TiN (film, cubic, epitaxial (001) film on MgO, derived from measured stiffnesses, along [100]) | lab-measured | Young's modulus 556 GPa
SiC (ceramic, hot isostatically pressed, porosity below 1%) | lab-measured | Young's modulus 442 GPa
Be (P63/mmc, polycrystal, hcp, hot-pressed powder) | lab-measured | Young's modulus 303 GPa
Si3N4 (polycrystal) | lab-measured | Young's modulus 350 GPa
Sn (annealed, 373 K) | lab-measured | Young's modulus 43.5 GPa
Ce0.45Nd0.45Fe3.5Co0.5Sb12 (polycrystal, skutterudite, hot-pressed) | lab-measured | Young's modulus 129.7 GPa
MoSe2 (monolayer, free-standing CVD monolayer or bilayer, converted from 127 N/m, in the basal plane) | lab-measured | Young's modulus 177.2 GPa
TaBe12 (1533 K) | lab-measured | Young's modulus 165 GPa
Si (indentation modulus, N-doped float-zone wafer, rough surface (Ra 103 nm), nanoindentation) | lab-measured | Young's modulus 181.87 GPa
KAl2(AlSi3O10)(OH)2 (muscovite, tensile modulus of natural mica, in the basal plane) | lab-measured | Young's modulus 172 GPa
W (bcc) | lab-measured | Young's modulus 418 GPa
UN | lab-measured | Young's modulus 242 GPa